Laboratory data

[measured] LaMgAl11O19 (P63/mmc, magnetoplumbite): linear thermal expansion coefficient = 8.5 10⁻⁶/K
[measured] Sm0.5Sr0.5CoO3 (oxygen content 3-delta): linear thermal expansion coefficient = 19.6 10⁻⁶/K
[measured] Pd (14 K): linear thermal expansion coefficient = 0.17 10⁻⁶/K
[measured] Al2SiO5 (sillimanite, natural sample, along a, 298 to 1273 K): linear thermal expansion coefficient = 2.08 10⁻⁶/K
[measured] Al (mean, 99.99% Al, 293 to 573 K): linear thermal expansion coefficient = 25.45 10⁻⁶/K
[measured] CdS (P63mc, wurtzite, along c, 300 K): linear thermal expansion coefficient = 3.5 10⁻⁶/K
[measured] Cu (CDA 101 copper): linear thermal expansion coefficient = 17.3 10⁻⁶/K
[measured] Mg1.38Fe0.62SiO4 (olivine, mean over high-temperature range, along b): linear thermal expansion coefficient = 9.6 10⁻⁶/K
[measured] Al2O3 (sapphire, along c, 298 to 373 K): linear thermal expansion coefficient = 6.9 10⁻⁶/K
[measured] ScF3 (298 K): linear thermal expansion coefficient = -8 10⁻⁶/K
[measured] NH4H2PO4 (along c): linear thermal expansion coefficient = 1.7 10⁻⁶/K
[measured] Yb: linear thermal expansion coefficient = 25 10⁻⁶/K
[measured] LaMgAl11O19 (ceramic): linear thermal expansion coefficient = 9.5 10⁻⁶/K
[measured] Mg2SiO4 (ceramic, forsterite, insulator ceramic, not fully dense, 298 to 573 K): linear thermal expansion coefficient = 10 10⁻⁶/K
[measured] Ge (100 K): linear thermal expansion coefficient = 2.5 10⁻⁶/K
[measured] Al0.9908Mo0.0092 (rapidly quenched foil, 3.2 wt% Mo, 423 K): linear thermal expansion coefficient = 19.85 10⁻⁶/K